Measured properties

In the laboratory, RbNiF3 (Pm-3m, cubic perovskite, metastable high-pressure phase) shows a unit cell of a = 4.077 Å.